- Ba5Bi3 (P63/mcm, Mn5Si3 type): unit cell (lab-measured) a = 10.13 Å, c = 7.79 Å
- NdRh1.2Sn4.1 (phase I, primitive cubic): unit cell (lab-measured) a = 9.676 Å
- MgB3O3(OH)5(H2O)5 (inderite): unit cell (lab-measured) a = 12.026 Å, b = 13.116 Å, c = 6.821 Å
- Al2Si4O10(OH)2 (pyrophyllite): unit cell (lab-measured) a = 5.16 Å, b = 8.9 Å, c = 18.64 Å
- Nb0.4Mo0.6S2 (P63/mmc, 2H, poorly crystallized, approximate): unit cell (lab-measured) a = 3.25 Å, c = 12.01 Å
- HfN0.989 (Fm-3m, B1): unit cell (lab-measured) a = 4.5 Å
- P (white, cubic): unit cell (lab-measured) a = 18.51 Å
- Fe2Ti (P63/mmc, polycrystal, minor phase in as-cast NdFe11Ti ingot): unit cell (lab-measured) a = 4.787 Å, c = 7.815 Å
- CaWO4 (I41/a, scheelite): unit cell (lab-measured) a = 5.246 Å, c = 11.349 Å
- (PbS)1.14(NbS2)2 (orthorhombic misfit layer, NbS2 sublattice): unit cell (lab-measured) a = 3.326 Å, b = 5.775 Å, c = 35.87 Å
- Ca0.8Si9.2Al2.8O1.2N14.8 (P31c, α'-sialon (α-Si3N4 type)): unit cell (lab-measured) a = 7.86 Å, c = 5.71 Å
- SrThO3 (perovskite, pseudocubic cell): unit cell (lab-measured) a = 8.84 Å